compound	microindentation hardness (experimental) [kgf/mm²]
Si3N4	1700
Cu5Se4 (athabascaite, average)	78.1
Al2O3	2350
W3Si (cubic)	770
Zr2Al	580
HfC (Fm-3m, B1)	2600
SrF2 (fluorite)	137
NbB2 (P6/mmm, C32, hexagonal, 50 g load)	2600
Zr3Al2	475
AuSb2 (film, electrodeposited, 35 at.% Au, single phase by X-ray)	320
NbC0.49 (hexagonal, load 50 g)	2060
AlAs	500
TiN (120 g load)	2100
CrB2 (hexagonal)	2100
Cu2SnS3 (F-43m, B3)	283
ZrO2	1200